Measured properties

Sm (R-3m, α-Sm (rhombohedral), 298 K) by measurement -> density 7.5 g/cm³
Y2Si2O7 (Ce-doped) by measurement -> density 4 g/cm³
Pu (polycrystal, high-purity metal, vacuum cast and hot pressed, bulk specimen) by measurement -> density 20 g/cm³
Al3Mg2 (Fd-3m, β, approximate value) by measurement -> density 2.2 g/cm³
PbFe2(VO4)2(OH)2 (mounanaite) by measurement -> density 4.8 g/cm³
BaTiO3 (powder, tetragonal, X-ray density, nanopowder coarsened by annealing at 1200 °C, 298 K) by measurement -> density 6 g/cm³
Ag7GeSe5I (cubic, calculated from X-ray cell, 250 K) by measurement -> density 6.7 g/cm³
PdBr2 (amorphous, 288 K) by measurement -> density 5.2 g/cm³
Fe (293 K) by measurement -> density 7.9 g/cm³
LiOH (298 K) by measurement -> density 1.4 g/cm³
PtCl4(H2O)5 (monoclinic) by measurement -> density 2.4 g/cm³
Be2B (cubic, theoretical density) by measurement -> density 1.9 g/cm³
Ni3Pb2S2 (R-3m, shandite (β), 298 K) by measurement -> density 8.9 g/cm³
Fe0.947O (wustite) by measurement -> density 5.7 g/cm³
MgHPO4(H2O)7 (288 K) by measurement -> density 1.7 g/cm³
SiO2 (amorphous, listed as quartz, values of fused quartz) by measurement -> density 2.2 g/cm³
Ni1.04Si1.93 (ξ) by measurement -> density 4.8 g/cm³
(NH4)6MnMo9O32(H2O)8 (R32) by measurement -> density 3.1 g/cm³
Lu (hexagonal close packed, 293 K) by measurement -> density 9.7 g/cm³
Lu2Si2O7 (powder, type C (monoclinic), 293 K) by measurement -> density 6 g/cm³
RuO4 (orthorhombic, 294 K) by measurement -> density 3.3 g/cm³
Be(OH)2 (P212121, behoite (β), synthetic) by measurement -> density 1.9 g/cm³
Cs2Mn(SeO4)2(H2O)6 (293 K) by measurement -> density 3 g/cm³
Ba2Ti9O20 (P-1, triclinic, calculated from X-ray cell) by measurement -> density 4.6 g/cm³